Antimony sulfide iodide is a semiconductor whose band gap is around 1.84 eV. For Ba2SnS3F2, $E_g$ = 3.21 eV. Going from palladium phosphide sulfide to Tl4Sn5S12, the band gap rises from 1.4 eV to 1.51 eV. Nickel disulfide ($E_g$ = 0.27 eV) is a narrow-gap material. It takes 2.38 eV to lift an electron across the band gap of Sr2SnS5.